Laboratory data

Q: What defect level above the valence band has been measured for Si (acceptor, for Tl)?
A: 248 meV.

Q: What defect level above the valence band has been measured for Ge (acceptor, ground-state ionization energy, for Tl)?
A: 13 meV.

Task: give the experimental result for InP (acceptor, substitutional on In site, for Mn).
Answer: defect level above the valence band 220 meV

Q: What defect level above the valence band has been measured for SiC (4H, acceptor, shallowest reported, for Al)?
A: 190 meV.